By experiment, one obtains for SiO2 (quartz, mean linear, range spans α-β transition, 293 to 873 K) a linear thermal expansion coefficient of 23.7 10⁻⁶/K.
By experiment, one obtains for Al (99.99% purity, 283 to 333 K) a linear thermal expansion coefficient of 22.06 10⁻⁶/K.
Measurements on H2O (ice, approximate value, 273 K) yield a linear thermal expansion coefficient of 50 10⁻⁶/K.
By experiment, one obtains for SiC (CVD material) a linear thermal expansion coefficient of 3.5 10⁻⁶/K.
By experiment, one obtains for SiB6 (293 to 1273 K) a linear thermal expansion coefficient of 5.1 10⁻⁶/K.
By experiment, one obtains for Mg1.76Fe0.24SiO4 (olivine, natural sample, along b, 296 to 1333 K) a linear thermal expansion coefficient of 14.1 10⁻⁶/K.
By experiment, one obtains for SiO2 (amorphous, fused quartz dilatometer parts) a linear thermal expansion coefficient of 0.54 10⁻⁶/K.
Measurements on Y2.24Gd0.76Fe5O12 (polycrystal, garnet, 298 K) yield a linear thermal expansion coefficient of 8 10⁻⁶/K.
Measurements on Mg2SiO4 (forsterite, 298 to 1273 K) yield a linear thermal expansion coefficient of 11.7 10⁻⁶/K.
By experiment, one obtains for W (Im-3m, bcc, 298 to 1773 K) a linear thermal expansion coefficient of 5.08 10⁻⁶/K.
Measurements on H2O (ice, 246 to 271 K) yield a linear thermal expansion coefficient of 51.4 10⁻⁶/K.
By experiment, one obtains for CuO (mean) a linear thermal expansion coefficient of 9.3 10⁻⁶/K.